Values from experiment

compound	linear thermal expansion coefficient (measured) [10⁻⁶/K]
CdS (in the basal plane, 298 K)	4
Zr (relative to length at 0 C, in the basal plane)	5.1
HfO2 (monoclinic, 99.1% purity, 0.8% ZrO2, along c, 673 to 873 K)	12
Si (rounded, for cooling from deposition to room temperature)	4